Experimental results

TiO2 (I41/amd, film, anatase, Ti 2p1/2, Ti4+, oxygen-deficient film, for Ti) by measurement -> core-level binding energy 464 eV
CuFeS2 (chalcopyrite, Cu 2p, unleached pyrite-type ore mineral, for Cu) by measurement -> core-level binding energy 932.4 eV
AlF3 (powder, ϑ, Al 2p, referenced to Au 4f7/2 at 84 eV, for Al) by measurement -> core-level binding energy 77.4 eV
K3Rh(NO2)3Cl3 (3d5/2, for Rh) by measurement -> core-level binding energy 310.6 eV
CsI (5p3/2, for Cs) by measurement -> core-level binding energy 10.4 eV
Ti2O3 (film, 2p1/2, minor component of passive film on Ti-6Al-4V, for Ti) by measurement -> core-level binding energy 462 eV
Cu2O (film, 2p3/2, layer on TiO2 nanorods annealed at 200 C, for Cu) by measurement -> core-level binding energy 932.4 eV
Pr (4p1/2, for Pr) by measurement -> core-level binding energy 237 eV